formula	density (experimental) [g/cm³]
NdSF (P4/nmm, tetragonal PbFCl type)	6.06
MgSiO3 (perovskite)	4.1
VN (fcc, from lattice parameter)	6.18
PbBi2S4 (Pnma, galenobismutite, measured on mineral specimen)	7.04
SiO2 (amorphous, continuous fiber, 99.95 wt% SiO2)	2.2
Pb2(BO2)(OH)SO4 (monoclinic)	6.231
Na3H(PO3)4 (P21/c, X-ray density)	2.61
Ba3Ge2O4Te3 (trigonal, X-ray density)	5.366
Na2Se	2.6
KNO3 (298 K)	2.09
H2MoO4 (hexagonal)	3.112
K2Sn2O3 (R-3m, rhombohedral)	3.98
Sr(Ni0.33Ta0.67)O3 (perovskite-type)	7.298
FeSi2 (α)	4.69
BaTiO3 (tetragonal, 293 K)	6.08
V2O5 (Pmmn)	3.357
Mn4Mg(AsO4)2(OH)4(H2O)4 (P21/c, akrochordite, measured specific gravity)	3.194
(NH4)4Mo8O26(H2O)4 (P-1, triclinic, X-ray density)	3.16
Cu (unreinforced metal)	8.94
(CaO)3(Al2O3)(H2O)6 (cubic)	2.52
CoF3(H2O)3.5	2.31
Ca0.6Na0.4Al1.6Si2.4O8 (labradorite)	2.7
Mg3Si2O5(OH)4 (chrysotile, monoclinic, natural mineral fibre)	2.5
NaCaB5O6(OH)6(H2O)5 (ulexite, specific gravity)	1.96